Experiments find that Yb0.39In0.02Co2.4Fe1.6Sb12 (Im-3, polycrystal, 4e+20 carriers per cm³, filled skutterudite, p-type, carrier density from room-temperature Hall, 700 K) has a Seebeck coefficient of 160 μV/K.
Experiment gives Pb0.985K0.015Te0.70Se0.25S0.05 (4.9e+19 carriers per cm³, p-type, K-doped, 298 K) a Seebeck coefficient of 33.492 μV/K.